Reported measurements

| formula | formation enthalpy [kcal/mol], experimental |
|---|---|
| AgCN (298 K) | 34.9 |
| (NPCl2)4 | -259.2 |
| CoSb2 (298 K) | -12 |
| BaPtCl6 (298 K) | -286.8 |
| Li2O (298 K) | -143.4 |
| NaI(H2O)2 | -211.5 |
| YbF3 (298 K) | -376 |
| Al2O3 (χ, 298 K) | -397 |
| Ta2Si (tetragonal) | -30.7 |
| Ca3Al2O6 (298 K) | -861 |
| HgCl (298 K) | -31.6 |
| TiO (298 K) | -124.1 |
| Ho(IO3)3 (298 K) | -330 |
| AgONC (silver fulminate, 298 K) | 43 |
| B (amorphous, relative to crystalline beta boron, 298 K) | 0.9 |
| Zn(OH)2 (ε, 298.15 K) | -153.74 |
| PtBr3 (298 K) | -30.5 |
| BaCO3 (precipitated, 291 K) | -290.8 |
| Cr2O3 | -273 |
| SO3 (I, β, 298 K) | -108.63 |
| NaHg | -11 |
| CdCO3 (298 K) | -178.7 |
| SeO2 (298 K) | -53.9 |
| MgWO4 (298 K) | -366.3 |